[experimental] Ag (fcc, for Ag-Ag, 293 K): bond length = 2.9 Å
[experimental] Al2SiO5 (P-1, kyanite, mean over SiO4 tetrahedron, Si2 site, for Si-O): bond length = 1.6 Å
[experimental] SiO2 (β-quartz, for Si-O): bond length = 1.6 Å
[experimental] KVO3 (bridging oxygen, for V-O): bond length = 1.8 Å
[experimental] CeO2 (Fm-3m, fluorite, for Ce-O): bond length = 2.3 Å
[experimental] SiO2 (rutile type, four of the six M-X bonds, for Si-O): bond length = 1.8 Å
[experimental] Co81P19 (amorphous, mean pair distance in metallic glass, for Co-Co): bond length = 2.5 Å
[experimental] Al3Ge2NiY3 (P-62m, ordered Fe2P-type variant, for Y-Ni): bond length = 2.8 Å